Laboratory data

| compound | unit cell, measured |
|---|---|
| Ni2P (P-62m, Fe2P type, annealed at 700 °C, in Ni-P-Sn multiphase sample) | c = 3.39 Å |
| Na2CsC60 (fcc, sample No. 1, nominal composition) | a = 14.13 Å |
| HoTe3 (NdTe3 type) | a = 4.29 Å, b = 25.4 Å, c = 4.29 Å |
| Pr2Fe17 (R-3m, polycrystal, rhombohedral, 300 K) | a = 8.58 Å, c = 12.47 Å |
| GdNi2B2C (I4/mmm, 298 K) | a = 3.59 Å, c = 10.39 Å |
| C60 (cubic, undoped fullerite) | a = 14.17 Å |
| Zr(Cr0.15Fe0.85)2 (Fd-3m, powder, C15, as-cast) | a = 7.08 Å |
| TbMn0.5Fe0.5O3 (powder, orthorhombic perovskite) | a = 5.59 Å, b = 7.59 Å, c = 5.32 Å |
| AgN(CN)2 (P3121) | a = 3.6 Å, c = 22.87 Å |
| Sm2O2SO4 (powder, orthorhombic) | b = 4.05 Å |
| ZrN (fcc metal lattice, 298 K) | a = 4.58 Å |
| Ca2Fe(PO4)2(H2O)4 (anapaite) | a = 6.42 Å, c = 5.87 Å |
| PbBi2Te4 (trigonal) | a = 4.44 Å |
| Zr (Im-3m, β, bcc, phase stable above 862 C) | a = 3.61 Å |
| YPt2Al3 (YPt2Al3 type) | a = 10.81 Å, b = 18.72 Å, c = 4.13 Å |
| Na8Si46 (Pm-3n, powder, type I clathrate) | a = 10.19 Å |
| TiRh3 (73 to 80 at% Rh, annealed 1500 C) | a = 3.82 Å |
| NbN0.79 (tetragonal) | a = 4.39 Å, c = 4.33 Å |
| CsSc(B2P3O11(OH)3) (orthorhombic) | c = 10.39 Å |
| Ba4.78Na1.22Nb9.22Ti0.78O30 (tetragonal, above orthorhombic-tetragonal transition) | a = 17.65 Å, c = 8.01 Å |
| Ni2GeO4 (Fd-3m, spinel) | a = 8.22 Å |
| Sr0.99La0.01F2.01 (Fm-3m, fluorite) | a = 5.78 Å |
| CeRh2 (Fd-3m, MgCu2 type, from Ce-rich alloy) | a = 7.55 Å |
| Ge6Bi2Te9 (trigonal) | a = 4.17 Å, c = 93.68 Å |